According to lab measurements, CoFe2O4 (Fd-3m, inverse spinel, 0 K) has a saturation moment per atom of 0.563 μB.

In the laboratory, TmCo2B2C (at 15 T, 0.65 K) shows a saturation moment per atom of 0.75 μB.

In the laboratory, Co2VGa shows a saturation moment per atom of 0.49 μB.

According to lab measurements, Lu2V2O7 (Fd-3m, pyrochlore, 4.2 K) has a saturation moment per atom of 0.169 μB.

In the laboratory, NiCr2O4 (spinel) shows a saturation moment per atom of 0.0457 μB.

In the laboratory, Dy (α′, ferromagnetic moment near 0 K, along a) shows a saturation moment per atom of 10.33 μB.

In the laboratory, Ho3Fe5O12 (Ia-3d, garnet, saturation moment at 0 K, 0 K) shows a saturation moment per atom of 0.76 μB.

In the laboratory, AlCMn3 shows a saturation moment per atom of 0.756 μB.

According to lab measurements, Ni2MnIn (Fm-3m, L2_1) has a saturation moment per atom of 1.11 μB.

According to lab measurements, TmAl2 (Fd-3m, MgCu2 type (C15), 0 K) has a saturation moment per atom of 1.57 μB.

In the laboratory, Co2ZrAl (Fm-3m, L2_1) shows a saturation moment per atom of 0.15 μB.

In the laboratory, BaFe11.4Ti0.6O19 (polycrystal, magnetoplumbite, oriented polycrystal, along orientation direction, 0 K) shows a saturation moment per atom of 0.531 μB.

According to lab measurements, Nd(Co0.56Fe0.44)9Si2 (I41/amd, polycrystal, BaCd11-derived tetragonal, 4.2 K) has a saturation moment per atom of 1.276 μB.

According to lab measurements, Gd (P63/mmc, hcp) has a saturation moment per atom of 7.6 μB.

In the laboratory, Pd2MnGe (Fm-3m, L2_1, additional phase present) shows a saturation moment per atom of 0.8 μB.

According to lab measurements, NiFe2O4 (Fd-3m, spinel, 10 K) has a saturation moment per atom of 0.33466 μB.

According to lab measurements, Co2MnGa (Heusler) has a saturation moment per atom of 1.01 μB.

In the laboratory, NiFeCrO4 (spinel) shows a saturation moment per atom of 0.086 μB.

In the laboratory, Co2FeAl (film, Heusler, epitaxial film) shows a saturation moment per atom of 1.25 μB.

According to lab measurements, La0.75Ca0.25MnO3 (orthorhombic) has a saturation moment per atom of 0.626 μB.

In the laboratory, Mg1.6Fe0.8V0.6O4 (Fd-3m, spinel, slowly cooled) shows a saturation moment per atom of 0.0457 μB.

In the laboratory, Nd3Co8Ni5B2 shows a saturation moment per atom of 0.817 μB.

In the laboratory, La0.79Ca0.21MnO3 (specimen with more doped holes, at 35 kOe, 5 K) shows a saturation moment per atom of 0.742 μB.

In the laboratory, Ni (cubic) shows a saturation moment per atom of 0.58 μB.

In the laboratory, MnAs (low-temperature saturation value) shows a saturation moment per atom of 1.7 μB.

According to lab measurements, Y3Fe4.3Zn0.7O11.3F0.7 (Ia-3d, garnet, 0 K) has a saturation moment per atom of 0.085 μB.

In the laboratory, Ba5Zn2Ti3Fe12O31 (18H) shows a saturation moment per atom of 0.266 μB.

According to lab measurements, Mn0.4Zn0.6Fe2O4 (spinel) has a saturation moment per atom of 0.969 μB.

According to lab measurements, Fe (0 K) has a saturation moment per atom of 2.21 μB.

In the laboratory, SmFe11Ti (I4/mmm, ThMn12 type, 4.2 K) shows a saturation moment per atom of 1.545 μB.

According to lab measurements, NiFe1.50Al0.50O4 (quenched from 1350 C, extrapolated to 0 K) has a saturation moment per atom of 0.141 μB.

In the laboratory, NdCo12B6 (R-3m, SrNi12B6 type, 77 K) shows a saturation moment per atom of 0.316 μB.